Measured properties

[experimental] CuBr (298 K): heat capacity = 54.72 J/(mol K)
[experimental] Nd (293 K): heat capacity = 27 J/(mol K)
[experimental] Sc (298.15 K): heat capacity = 25.52 J/(mol K)
[experimental] BN (ceramic, hexagonal, 298 K): heat capacity = 19.7 J/(mol K)
[experimental] Al2O3 (sapphire, 298 K): heat capacity = 71.5 J/(mol K)
[experimental] SiO2 (hexagonal, 298 K): heat capacity = 48 J/(mol K)
[experimental] TaC (Fm-3m, rock salt): heat capacity = 36.6 J/(mol K)
[experimental] Si (300 K): heat capacity = 21.1 J/(mol K)
[experimental] MnBr2 (P-3m1, C6, 298.15 K): heat capacity = 75.3 J/(mol K)
[experimental] Cu (polycrystal, 99.95% electrolytic, annealed, 293 K): heat capacity = 24.5 J/(mol K)
[experimental] Ca3Al2O6(H2O)6 (298 K): heat capacity = 432.6 J/(mol K)
[experimental] BaF2 (298.15 K): heat capacity = 72.221 J/(mol K)
[experimental] Zr (mean over 273-373 K, 273 to 373 K): heat capacity = 26.34 J/(mol K)
[experimental] Ce (293 K): heat capacity = 24.8 J/(mol K)
[experimental] Pt (mean over the range, 273 to 373 K): heat capacity = 26.2 J/(mol K)
[experimental] Al2O3 (R-3c, sapphire, 293 K): heat capacity = 78.05 J/(mol K)